Task: give the experimental result for Ru0.5W0.5 (P42/mnm, sigma).
Answer: unit cell a = 9.63 Å, c = 5.01 Å

Task: give the experimental result for Co2RhS4 (Fd-3m, spinel).
Answer: unit cell a = 9.67 Å

Q: What unit cell has been measured for YFe10.5W1.5 (I4/mmm, ThMn12 type)?
A: a = 8.516 Å, c = 4.763 Å.

Task: give the experimental result for MnO2 (Fd-3m, λ (spinel)).
Answer: unit cell a = 8.04 Å

Task: give the experimental result for AgIO4 (I41/a, scheelite type).
Answer: unit cell a = 5.37 Å, c = 12.1 Å

Q: What unit cell has been measured for Ti6O11 (polycrystal, Magnéli phase, triclinic, V-doped, about 3.3 wt% V)?
A: a = 5.549 Å, b = 7.121 Å, c = 24 Å.

Q: What unit cell has been measured for HgBa2CaCu2O6 (tetragonal, unspecified oxygen excess)?
A: c = 12.657 Å.

Task: give the experimental result for LiFeRuO4 (Fd-3m, spinel).
Answer: unit cell a = 8.365 Å

Q: What unit cell has been measured for Bi3LaTi3O12 (Aurivillius n=3)?
A: a = 5.416 Å, b = 5.416 Å, c = 32.913 Å.

Task: give the experimental result for LiInTe2 (I-42d, tetragonal).
Answer: unit cell a = 6.419 Å, c = 12.486 Å

Q: What unit cell has been measured for FePt (P4/mmm, L1_0)?
A: a = 3.866 Å, c = 3.7 Å.

Task: give the experimental result for Hg3Pb16Sb18S46 (marrucciite, monoclinic).
Answer: unit cell c = 24.056 Å

Task: give the experimental result for CaSrFe1.5Mn0.5O5.5 (Pm-3m, cubic perovskite, oxygen content approximate, oxidised in air).
Answer: unit cell a = 3.828 Å

Q: What unit cell has been measured for Ba10(P0.70Mn0.30O4)6F2 (P63/m, apatite)?
A: a = 10.211 Å, c = 7.74 Å.

Q: What unit cell has been measured for Sn2P2S6 (monoclinic, first modification)?
A: b = 7.482 Å.

Q: What unit cell has been measured for CaC2 (triclinic)?
A: a = 8.42 Å, b = 3.94 Å, c = 11.84 Å.